Ag3AsS3 (proustite) by measurement -> birefringence 0.268
KAlSi3O8 (orthoclase, visible) by measurement -> birefringence 0.007
ZnO (P63mc, at 589 nm, zincite) by measurement -> birefringence 0.016
LiAlSi2O6 (at 589 nm, spodumene) by measurement -> birefringence 0.02
SnO2 (P42/mnm, at 589 nm, cassiterite, natural mineral) by measurement -> birefringence 0.1
SiO2 (quartz, gem quartz with mineral inclusions) by measurement -> birefringence 0.009
CaAl2Si3O10(H2O)3 (at 589 nm, scolecite) by measurement -> birefringence 0.007
NaCa2(SiO3)3H (at 589 nm, pectolite) by measurement -> birefringence 0.04
Al2O3 (R-3c, at 589 nm, corundum, yellow sapphire) by measurement -> birefringence 0.008
Ca5(PO4)3F (fluorapatite, synthetic) by measurement -> birefringence 0.003
CaCO3 (R-3c, calcite, representative value for natural mineral) by measurement -> birefringence 0.169